Experimental results

LiNbO3 (film, strained film on c-plane sapphire, grown at 710 C, uncertainty 0.06 A, 298 K) by measurement -> unit cell a = 5.24 Å
SmS0.3As0.7 (298 K) by measurement -> unit cell a = 5.83 Å
SnSe (Pnma, axis setting with b > c, 300 K) by measurement -> unit cell b = 4.44 Å, c = 4.135 Å
NdAu2Si2 (I4/mmm, powder, ThCr2Si2 type) by measurement -> unit cell a = 4.28 Å
Nb0.6Re0.1Zr0.1Hf0.1Ti0.1 (Im-3m, powder, bcc, 298 K) by measurement -> unit cell a = 3.32 Å
NaNbO3 (powder, lueshite, Pbma setting) by measurement -> unit cell b = 15.52 Å, c = 5.506 Å
SiO2 (α-cristobalite) by measurement -> unit cell a = 4.971 Å, c = 6.928 Å
Gd1.1Fe9.5Cr2.5 (I4/mmm, polycrystal, ThMn12 type, nominal composition, dominant phase) by measurement -> unit cell a = 8.45 Å, c = 4.75 Å
Bi2Sr2CaCu2O8 (orthorhombic, unspecified oxygen excess) by measurement -> unit cell c = 30.81 Å
Gd9.333(SiO4)6O2 (P63/m) by measurement -> unit cell a = 9.431 Å, c = 6.873 Å
Bi2Sr2CaCu2O8 (Bi2212) by measurement -> unit cell a = 5.414 Å, b = 5.418 Å, c = 30.89 Å
Sc (Im-3m, β, bcc, 1623 K) by measurement -> unit cell a = 3.752 Å
CaCO3 (aragonite) by measurement -> unit cell a = 4.96 Å, b = 7.96 Å, c = 5.73 Å
FeLa4S7 (P63, hexagonal) by measurement -> unit cell a = 10.311 Å, c = 5.749 Å
Cu (fcc) by measurement -> unit cell a = 3.607 Å
AlPO4(H2O)2 (metavariscite) by measurement -> unit cell a = 5.178 Å, b = 9.514 Å, c = 8.454 Å